As measured, H2 (solid, isothermal, 4 K) is found to have a pressure derivative of the bulk modulus of 7.3. As measured, CaF2 (77.4 K) is found to have a pressure derivative of the bulk modulus of 5.477. MgO (Fm-3m, periclase) was studied experimentally, and its pressure derivative of the bulk modulus equals 4.13. ZnFe2O4 (Fd-3m, powder, spinel, isothermal, third-order Birch-Murnaghan fit, 298 K) was studied experimentally, and its pressure derivative of the bulk modulus equals 4.6.